[experimental] Al (Fm-3m, fcc, 293 K): density = 2698 kg/m³
[experimental] BiTaW2O10 (P-62m): density = 8300 kg/m³
[experimental] W (293 K): density = 19320 kg/m³
[experimental] InSb (F-43m, zincblende, 300 K): density = 5774 kg/m³
[experimental] Ca4Al2O7(H2O)19 (α1 polytype): density = 1803 kg/m³
[experimental] CdS: density = 4824 kg/m³
[experimental] Cu (rounded engineering mean value, 293 K): density = 8900 kg/m³
[experimental] Sb2S3 (stibnite): density = 4610 kg/m³
[experimental] Ca11Si4O18F2 (triclinic): density = 2936 kg/m³
[experimental] H2O (ice, 273 K): density = 916.8 kg/m³
[experimental] Cu (commercial purity, 1273 K): density = 8410 kg/m³
[experimental] Mo (continuous fibre): density = 10214 kg/m³
[experimental] Sn: density = 7280 kg/m³
[experimental] Mg (600 K): density = 1700 kg/m³
[experimental] Mo (293 K): density = 10220 kg/m³
[experimental] Cu (800 K): density = 8686 kg/m³
[experimental] Ca(NO3)2(H2O)4 (monoclinic, 298 K): density = 1896 kg/m³
[experimental] Li (99.3% 6Li, 293 K): density = 460 kg/m³
[experimental] B (β-rhombohedral, 293 K): density = 2340 kg/m³
[experimental] Pd (600 K): density = 11890 kg/m³
[experimental] Cu (polycrystal, commercial sheet): density = 8900 kg/m³
[experimental] Mg (hcp, solid at the melting point): density = 1655 kg/m³
[experimental] SnO (298 K): density = 6450 kg/m³
[experimental] Sm2O3 (Ia-3, cubic): density = 7310 kg/m³
[experimental] VOCl (298 K): density = 3340 kg/m³
[experimental] Al2O3 (δ, tetragonal, 298 K): density = 3420 kg/m³
[experimental] Cu0.706Zn0.294 (rolled brass, 70% Cu 30% Zn): density = 8500 kg/m³
[experimental] Co0.5Fe0.5 (approximate composition, typical value): density = 8180 kg/m³
[experimental] (PbMg0.3333Nb0.6667O3)0.68(PbTiO3)0.32: density = 8000 kg/m³
[experimental] CuFeS2 (I-42d, chalcopyrite): density = 4190 kg/m³
[experimental] SiO2 (quartz): density = 2650 kg/m³
[experimental] TiO2 (I41/amd, anatase): density = 3900 kg/m³